Experimental results

By experiment, one obtains for NH4NO3 (P-421m, II) a unit cell of a = 5.719 Å, c = 4.933 Å.
Measurements on BCl3 (P63/m, BCl3 type, 108 K) yield a unit cell of a = 6.08 Å, c = 6.55 Å.
By experiment, one obtains for Cu3Pb(OH)(NO3)(SeO3)3(H2O)0.5 (triclinic) a unit cell of a = 7.761 Å, b = 9.478 Å, c = 9.514 Å.
Measurements on C60 (Pa-3, simple cubic, 170 K) yield a unit cell of a = 14.07 Å.
By experiment, one obtains for Na2Ca2(CO3)3 (shortite) a unit cell of a = 4.972 Å, b = 11.068 Å, c = 7.127 Å.
By experiment, one obtains for CrAs (MnP type (B31), Pbnm setting) a unit cell of a = 6.222 Å, c = 3.486 Å.
Measurements on WO2 (monoclinic VO2 type) yield a unit cell of a = 5.565 Å, b = 4.892 Å, c = 5.65 Å.
Measurements on LiF (Fm-3m, rock-salt) yield a unit cell of a = 4.03 Å.
By experiment, one obtains for Al2Si2O5(OH)4 (nacrite) a unit cell of a = 8.909 Å, b = 5.146 Å, c = 15.697 Å.
Measurements on TmFeMnO4 (R-3m, (1,1)-type) yield a unit cell of a = 3.469 Å, c = 25.56 Å.
By experiment, one obtains for FePO4 (powder, heterosite, fully charged battery cathode) a unit cell of a = 5.809 Å, c = 4.817 Å.
Measurements on Ba10(ReO5)6Cl2 (P63cm, apatite) yield a unit cell of c = 7.795 Å.
By experiment, one obtains for (ZrO2)0.905(Y2O3)0.095 (Fm-3m, cubic fluorite) a unit cell of a = 5.12 Å.
Measurements on PbMn0.5Ta0.5O3 (perovskite, pseudocubic cell) yield a unit cell of a = 4.01 Å.
Measurements on LiB3O5 yield a unit cell of a = 8.49 Å.
Measurements on InTeCl (monoclinic) yield a unit cell of c = 7.07 Å.
By experiment, one obtains for Tl(UO2)B5O8(OH)F a unit cell of a = 6.416 Å, b = 6.466 Å, c = 7.136 Å.
By experiment, one obtains for CuIn(Se0.25S0.75)2 a unit cell of a = 5.58 Å, c = 11.15 Å.
Measurements on Fe2O3 (δ) yield a unit cell of a = 5.09 Å, c = 4.41 Å.
Measurements on Mn2P2O7(H2O)2 yield a unit cell of a = 7.57 Å, b = 14.325 Å, c = 6.461 Å.
Measurements on (NO2)Hf(NO3)5 (I41/a, 170 K) yield a unit cell of a = 13.766 Å, c = 26.518 Å.
Measurements on Na2CaFe5Al2Si6O22(OH)2 (mboziite, monoclinic amphibole, natural mineral) yield a unit cell of a = 9.952 Å, b = 18.101 Å, c = 5.322 Å.
Measurements on Tl5Cu14Se10 yield a unit cell of a = 18.097 Å, b = 3.958 Å, c = 18.118 Å.
By experiment, one obtains for HfO2 (baddeleyite) a unit cell of a = 5.116 Å, b = 5.172 Å, c = 5.295 Å.
By experiment, one obtains for Al7C3N3 (P63mc) a unit cell of a = 3.226 Å, c = 31.7 Å.
Measurements on Mg(UO2)2(PO4)2(H2O)8 (I4/mmm, saléeite, tetragonal) yield a unit cell of a = 6.98 Å, c = 19.81 Å.
By experiment, one obtains for CuI (F-43m, sphalerite, 298 K) a unit cell of a = 6.043 Å.
By experiment, one obtains for CaSO4 (anhydrite) a unit cell of a = 6.996 Å, b = 6.245 Å, c = 7.006 Å.
Measurements on IrSb2 (arsenopyrite, 298 K) yield a unit cell of b = 6.53 Å.
Measurements on Mn2Ru0.52Ga (film, L2_1, cubic, out-of-plane parameter, film on MgO (001)) yield a unit cell of a = 6.015 Å.
By experiment, one obtains for ZnSO4(H2O)6 (monoclinic) a unit cell of a = 9.981 Å, b = 7.25 Å, c = 24.28 Å.
By experiment, one obtains for VO (Fm-3m, rock salt) a unit cell of a = 4.062 Å.